Experimental results

According to lab measurements, HgBr1.1I0.9 (solid solution at melting minimum) has a melting point of 180 °C.
In the laboratory, CuI shows a melting point of 595 °C.
According to lab measurements, TeBr4 (monoclinic) has a melting point of 380 °C.
In the laboratory, Be(BH4)2 (approximate value) shows a melting point of 115 °C.
In the laboratory, MoB2 (P6/mmm, AlB2 type (C32), incongruent, peritectic) shows a melting point of 2375 °C.
According to lab measurements, Ca7V4O17 (incongruent) has a melting point of 1100 °C.
According to lab measurements, TiO (fcc) has a melting point of 1750 °C.
According to lab measurements, OsO4 (monoclinic) has a melting point of 42 °C.